Experimental results

According to lab measurements, TeO3 (α) has a density of 5.08 g/cm³.
According to lab measurements, CaSO4(H2O)2 (gypsum, monoclinic) has a density of 2.31 g/cm³.